composition	magnetic order (experimental)
CrCl3 (bulk, layered)	antiferromagnetic
NiF2	antiferromagnetic
K2NiF4 (order within layers only, no three-dimensional order seen)	antiferromagnetic
Ca2MnO4	antiferromagnetic
La0.6Sr0.4FeO3 (R-3c, powder, rhombohedral perovskite)	antiferromagnetic
HoPt2Al3 (polycrystal, YPt2Al3 type)	antiferromagnetic
Au4V (ordered bct, annealed 28 days at 300 °C)	ferromagnetic
BiFeO3 (bulk, 298 K)	antiferromagnetic